Values from experiment

formula	melting point (lab-measured) [K]
Ag (ITS-90 freezing point)	1234.9
H2 (solid)	14.01
H2NCN (orthorhombic)	317
Al6Si2O13 (mullite, incongruent)	2080
SiO2	1978
Ni2Ga3 (β', incongruent, peritectic)	1168
Ag2Te (γ, bcc anion sublattice)	1223
Ag (IPTS-68 scale, freezing point at 1 atm)	1235.1
Rn	202.15
La2O3	2590
ICl (higher-melting of two polymorphs)	300
CaO	3223
MgAl2O4 (ceramic, spinel, refractory brick)	2408
Li	452
HgTe (maximum melting point, under Hg pressure of 13.6 atm)	941
H2O (ice, triple point)	273.16
S	390
Al (99+% purity)	930
Cs	302
CdSiP2 (I-42d)	1390
HfO2	3117
CdSb	729.15
NbF5 (monoclinic)	352.7
GdI3 (β)	1204
W (bcc)	3663
TlF	599.15
Ti5Si3	2394
FeO (cubic)	1693
GaCl3	350.9
AgI	825
B4C (solid-liquid boundary of heat capacity table)	2743
Pt (fcc)	2042